Laboratory data

PbO (litharge, tetragonal) was studied experimentally, and its density equals 9.334 g/cm³.

Cu8S5 (geerite, X-ray density for ideal formula) was studied experimentally, and its density equals 5.61 g/cm³.

BaSO4 (II, 288 K) was studied experimentally, and its density equals 4.499 g/cm³.

As measured, Ti (printed as specific gravity) is found to have a density of 4.5 g/cm³.

Co(NO3)2(H2O)6 (monoclinic, 298 K) was studied experimentally, and its density equals 1.88 g/cm³.

As measured, Gd is found to have a density of 8 g/cm³.

Ca3Be2(PO4)2(PO3OH)2(H2O)4 (P-1, parafransoletite) was studied experimentally, and its density equals 2.54 g/cm³.

(NH4)5Mo2Cl9(H2O) (Cmc21, directly measured density) was studied experimentally, and its density equals 2.22 g/cm³.

TiO2 (I41/amd, anatase, specific gravity of pigment) was studied experimentally, and its density equals 3.9 g/cm³.

ZnS (Ag-activated) was studied experimentally, and its density equals 4.1 g/cm³.

NiSO4(H2O)6 (specific gravity at 60/60 F) was studied experimentally, and its density equals 2.07 g/cm³.

As measured, Pd (99.5% commercial purity) is found to have a density of 11.98 g/cm³.

As measured, AcF3 (hexagonal, 298 K) is found to have a density of 7.88 g/cm³.

As measured, Y3Al5O12 (garnet, specific gravity) is found to have a density of 4.55 g/cm³.

As measured, Al2Si2O5(OH)4 (kaolin, filler-grade kaolin) is found to have a density of 2.58 g/cm³.

As measured, LiFe(WO4)2 (C2/c, directly measured density) is found to have a density of 7.14 g/cm³.

CuCe3SnS7 (hexagonal, calculated from X-ray cell) was studied experimentally, and its density equals 5.059 g/cm³.

As measured, CdO (specific gravity) is found to have a density of 8.11 g/cm³.

Ni (polycrystal, commercial purity, 99.6% Ni) was studied experimentally, and its density equals 8.89 g/cm³.

SiC (F-43m, polycrystal, β, CVD, theoretically dense) was studied experimentally, and its density equals 3.21 g/cm³.

LiAlSi4O10 (petalite) was studied experimentally, and its density equals 2.39 g/cm³.

As measured, CsPr(SO4)2 (Pnna, orthorhombic, X-ray density) is found to have a density of 4.236 g/cm³.

KGa(SO4)2(H2O)12 (alum, 298 K) was studied experimentally, and its density equals 1.898 g/cm³.

As measured, TiO2 (Pbca, brookite) is found to have a density of 4.11 g/cm³.